In the laboratory, TiP (2p3/2, for Ti) shows a core-level binding energy of 454.8 eV. In the laboratory, Yb (4p3/2, for Yb) shows a core-level binding energy of 339.7 eV.